In the laboratory, MnO2 (β, along c, 298 to 773 K) shows a linear thermal expansion coefficient of 6.93 10⁻⁶/K.
According to lab measurements, SiC (alpha, 298 to 2273 K) has a linear thermal expansion coefficient of 5.77 10⁻⁶/K.